Laboratory data

Q: What refractive index has been measured for ZnS (at 7000 nm)?
A: 2.25.

Task: give the experimental result for ZnSe (at 632 nm).
Answer: refractive index 2.5

Q: What refractive index has been measured for SiO2 (at 1681 nm, quartz, in the basal plane)?
A: 1.53.

Q: What refractive index has been measured for KCl (at 4000 nm)?
A: 1.4722.

Task: give the experimental result for Si (mid-range infrared, rounded).
Answer: refractive index 3.4

Task: give the experimental result for H2KFe(PO4)2(H2O)1 (at 589 nm, middle principal value).
Answer: refractive index 1.614

Task: give the experimental result for As39S32Se29 (amorphous, film, at 632.8 nm, unexposed film).
Answer: refractive index 2.72

Task: give the experimental result for NaCl (Fm-3m, at 650 nm, rock salt, 293 K).
Answer: refractive index 1.54

Task: give the experimental result for C (Fd-3m, diamond, below the absorption edge).
Answer: refractive index 2.4

Task: give the experimental result for CaCO3(H2O)6 (at 589 nm, ikaite, least principal value).
Answer: refractive index 1.46

Q: What refractive index has been measured for (NH4)2SO4 (Pnma, at 671 nm, mascagnite, Li line, middle principal value)?
A: 1.5199.

Task: give the experimental result for CaSiO3 (at 589 nm, wollastonite, mean of principal indices).
Answer: refractive index 1.626

Task: give the experimental result for Cs2Ce(NO3)6 (at 589 nm, greatest principal value).
Answer: refractive index 1.704

Task: give the experimental result for PbMoO4 (at 589 nm, tetragonal, single value for anisotropic crystal).
Answer: refractive index 2.3

Task: give the experimental result for MgO (film, at 780 nm, thin buffer layer on Si).
Answer: refractive index 1.6888

Q: What refractive index has been measured for SiO2 (amorphous, at 124 nm)?
A: 2.33.